Measurements on Li0.069Fe2.912O4 (K1, 290 K) yield a magnetic anisotropy constant of -0.01 MJ/m³.
Measurements on Co (Fm-3m, fcc, K1, 773 K) yield a magnetic anisotropy constant of -0.023 MJ/m³.
Measurements on Mn0.98Zn0.06Fe1.96O4 (200 K) yield a magnetic anisotropy constant of -0.0197 MJ/m³.
Measurements on Fe3O4 (Fd-3m, inverse spinel, 130 K) yield a magnetic anisotropy constant of 0.004 MJ/m³.
By experiment, one obtains for Fe3O4 (K1, 130 K) a magnetic anisotropy constant of 0 MJ/m³.
By experiment, one obtains for Ni (bulk) a magnetic anisotropy constant of -0.0052 MJ/m³.
By experiment, one obtains for Fe0.105Co0.397Ni0.498 (K1; composition converted from mass %, 473 K) a magnetic anisotropy constant of -0.0054 MJ/m³.
By experiment, one obtains for Eu2ErGa0.7Fe4.3O12 (film, garnet, induced uniaxial Ku, [100] oriented bubble film) a magnetic anisotropy constant of 0.003 MJ/m³.
By experiment, one obtains for Co0.04Fe2.96O4 (130 K) a magnetic anisotropy constant of 0.256 MJ/m³.
Measurements on Gd0.21(Fe0.38Co0.62)0.79 (amorphous, film, uniaxial Ku, positive for perpendicular easy axis, evaporated film, 298 K) yield a magnetic anisotropy constant of -0.0035 MJ/m³.
Measurements on Fe (K1, 298 K) yield a magnetic anisotropy constant of 0.047 MJ/m³.
Measurements on Mn1.9Fe1.1O4 (90 K) yield a magnetic anisotropy constant of -0.012 MJ/m³.
Measurements on Fe0.35Ni0.65 (473 K) yield a magnetic anisotropy constant of 0.0012 MJ/m³.
By experiment, one obtains for Co (hexagonal, K1, 298 K) a magnetic anisotropy constant of 0.42 MJ/m³.
By experiment, one obtains for Fe (cubic K1, 298 K) a magnetic anisotropy constant of 0.047 MJ/m³.
Measurements on Fe (Im-3m, bcc) yield a magnetic anisotropy constant of 0.044 MJ/m³.
Measurements on Ni0.7Co0.004Fe2.2O4 (298 K) yield a magnetic anisotropy constant of -0.001 MJ/m³.
By experiment, one obtains for Sm2Fe17N3 (298 K) a magnetic anisotropy constant of 8.6 MJ/m³.
By experiment, one obtains for MnFe2O4 (cubic ferrite, 77 K) a magnetic anisotropy constant of -0.0187 MJ/m³.
By experiment, one obtains for Mn4N (film, uniaxial Ku, epitaxial (100) film on MgO(001), c/a 0.99) a magnetic anisotropy constant of 0.088 MJ/m³.
Measurements on Ni (4.2 K) yield a magnetic anisotropy constant of -0.12 MJ/m³.
By experiment, one obtains for Fe0.50Co0.10Ni0.40 (Fm-3m, fcc, K1; alloy percentages not stated as at.% or wt.%, 671 K) a magnetic anisotropy constant of 0.00074 MJ/m³.
Measurements on BaFe18O27 (W-type hexaferrite, 298 K) yield a magnetic anisotropy constant of 0.3 MJ/m³.
Measurements on NiFe2O4 (spinel, K1, 293 K) yield a magnetic anisotropy constant of -0.0065 MJ/m³.
By experiment, one obtains for MnFe2O4 (cubic, K1) a magnetic anisotropy constant of -0.0028 MJ/m³.
Measurements on Fe0.2Co0.15Ni0.65 (K1, 474 K) yield a magnetic anisotropy constant of -8e-05 MJ/m³.
By experiment, one obtains for SrFe12O19 (P63/mmc, magnetoplumbite, 298 K) a magnetic anisotropy constant of 0.37 MJ/m³.
By experiment, one obtains for YCo5 (hexagonal, K1, 298 K) a magnetic anisotropy constant of 5.7 MJ/m³.
Measurements on MnAl (P4/mmm, L1_0, 298 K) yield a magnetic anisotropy constant of 1.7 MJ/m³.
By experiment, one obtains for Fe3Al (annealed, fully ordered, 13.9 wt% Al, 298 K) a magnetic anisotropy constant of -0.008 MJ/m³.
Measurements on Co (uniaxial Ku1, 97 K) yield a magnetic anisotropy constant of 0.79 MJ/m³.
By experiment, one obtains for Mn0.98Co0.038Fe1.97O4 (K1, 200 K) a magnetic anisotropy constant of 0.01122 MJ/m³.